Laboratory data

[lab-measured] Fe3S (I-4, Cr3P type, isothermal, fitted with K = 156 GPa, NaCl B2 pressure scale, 300 K): pressure derivative of the bulk modulus = 3.8
[lab-measured] NaCN (γ): pressure derivative of the bulk modulus = 5.8
[lab-measured] Ho2O3 (Ia-3, cubic C-type): pressure derivative of the bulk modulus = 4.8
[lab-measured] MgO (Fm-3m, periclase, isothermal, reduced from shock compression): pressure derivative of the bulk modulus = 4.1
[lab-measured] SnO: pressure derivative of the bulk modulus = 6.1
[lab-measured] GaAs (F-43m, zincblende): pressure derivative of the bulk modulus = 4.7
[lab-measured] Mg2SiO4 (Pnma, forsterite, 298 K): pressure derivative of the bulk modulus = 4.8
[lab-measured] Ni2GeO4: pressure derivative of the bulk modulus = 4.8
[lab-measured] Fe7C3 (ferromagnetic, from 0-7 GPa compression fit, 300 K): pressure derivative of the bulk modulus = 6.9
[lab-measured] GaAs (298 K): pressure derivative of the bulk modulus = 4.5
[lab-measured] Mg2SiO4 (Fd-3m, ringwoodite, hydrous with 2.50 wt% H2O): pressure derivative of the bulk modulus = 5.4
[lab-measured] NaCl (isothermal, linear fit 0-10 kbar, 300 K): pressure derivative of the bulk modulus = 5